Ni3(NO3)2(OH)4 (P-3m1, hexagonal, Ni(OH)2-derived, second of two probable crystallite types) by measurement -> unit cell a = 3.13 Å
KH2PO4 (I-42d, tetragonal) by measurement -> unit cell a = 7.453 Å, c = 6.972 Å
Er6Mn23H23 by measurement -> unit cell a = 12.796 Å
LiVO(PO4) (powder, α, triclinic) by measurement -> unit cell a = 6.787 Å, b = 7.215 Å, c = 7.886 Å
KTa0.5Nb0.5O3 (film, tetragonal perovskite, epitaxial film on (001) MgO, 298 K) by measurement -> unit cell a = 3.99 Å, b = 3.99 Å, c = 4.012 Å
H3PO4 (monoclinic, 298 K) by measurement -> unit cell c = 11.62 Å
CdSe (hexagonal) by measurement -> unit cell a = 4.309 Å, c = 7.034 Å
Na2Mg2Al6Si30O72(H2O)18 (ferrierite (FER)) by measurement -> unit cell a = 19.2 Å, b = 14.1 Å, c = 7.5 Å
USi (FeB type) by measurement -> unit cell a = 5.66 Å, b = 7.66 Å, c = 3.91 Å
Ni12P5 (I4/m, LT, Ni12P5 type, annealed at 850 C) by measurement -> unit cell c = 5.069 Å
Rb2NaMnF6 (I4/mmm, tetragonal distorted elpasolite) by measurement -> unit cell c = 8.66 Å
LaAl3 (P63/mmc, powder, Ni3Sn type) by measurement -> unit cell a = 6.667 Å, c = 4.616 Å
SiC (P63mc, 2H, approximate value) by measurement -> unit cell a = 3.08 Å
(Mn0.9Fe0.1)7Si12 (I-42d, 298 K) by measurement -> unit cell a = 5.51 Å, c = 30.464 Å
MgCO3 (magnesite) by measurement -> unit cell a = 4.633 Å, c = 15.016 Å
PbCl2 (cotunnite) by measurement -> unit cell a = 9.03 Å, b = 7.608 Å, c = 4.525 Å
B (tetragonal, 298 K) by measurement -> unit cell a = 8.73 Å, c = 5.03 Å
Fe2Ti (P63/mmc, Laves, MgZn2 type) by measurement -> unit cell a = 4.765 Å, c = 7.797 Å
AlN (film, cubic (c-AlN), strained film on MgO(100), 80 mJ, grown at 750 C) by measurement -> unit cell a = 3.97 Å
Ba(Sr0.5U0.5)O3 ((NH4)3FeF6 type) by measurement -> unit cell a = 8.84 Å
Nb (graphically interpolated, 293 K) by measurement -> unit cell a = 3.3 Å
In2Se3 (α, hexagonal, defect wurtzite) by measurement -> unit cell c = 19.24 Å
NiGa4 (γ-brass type with voids, approximate composition) by measurement -> unit cell a = 8.42 Å
Ti (P63/mmc, hcp) by measurement -> unit cell a = 2.958 Å